Experimental results

compound & method & Curie temperature [°C] \\
\hline
Fe3NiN (ordered fcc) & experiment & 487 \\
Fe9S10 (hexagonal pyrrhotite, loss of thermally activated vacancy-ordered ferrimagnetism) & experiment & 265 \\
Cu2Mn1.2In0.8 (Heusler) & experiment & 176 \\
Fe3O4 (magnetite) & experiment & 570 \\
FeOOH (feroxyhyte (δ')) & experiment & 177 \\
Sr2FeMoO6 (ordered perovskite) & experiment & 146 \\
Mn0.40Cu0.15Al0.45 (Pm-3m, kappa phase (CsCl type)) & experiment & 96 \\
CrO2 (powder) & experiment & 116 \\
Fe0.936Si0.064 (3.3% Si by weight) & experiment & 740 \\
Ni0.44Fe0.56 (45 Ni : 55 Fe, taken as weight percent) & experiment & 440 \\
MnBi & experiment & 360 \\
Mg1.5FeTi0.5O4 (Fd-3m, polycrystal, spinel, quenched from 900 C) & experiment & -90 \\
Fe3C (kink, as phase in Fe-C alloy) & experiment & 210 \\
Fe0.475Pt0.525 (P4/mmm, film, L1_0) & experiment & 384 \\
MnBi (film, normal phase, approximate) & experiment & 360 \\
CrO2 (powder, compressed powder) & experiment & 113.5 \\
Fe & experiment & 756 \\
Fe81Ga19 & experiment & 675 \\
Ni1.5FeTi0.5O4 (spinel) & experiment & 293 \\
Eu3Fe5O12 (Ia-3d, garnet) & experiment & 290 \\
Ni & experiment & 345 \\
CaFe4O7 (ceramic, 1.5 mol% Y2O3 added) & experiment & 107 \\
Li0.5Fe2.5O4 (spinel) & experiment & 600 \\
Fe (heat capacity maximum) & experiment & 768 \\